Laboratory data

composition & method & bulk modulus [GPa] \\
\hline
GaAs (F-43m, zincblende) & experiment & 74.7 \\